Reported measurements

Task: give the experimental result for La9.33Si6O26 (powder, apatite).
Answer: unit cell a = 9.723 Å, c = 7.19 Å

Q: What unit cell has been measured for Ni5.45GeTe2 (tetragonal)?
A: c = 19.072 Å.

Task: give the experimental result for Cd3As2 (P42/nmc, Zn3P2 type).
Answer: unit cell a = 8.945 Å, c = 12.65 Å

Task: give the experimental result for PbTe (cubic, 298 K).
Answer: unit cell a = 6.46 Å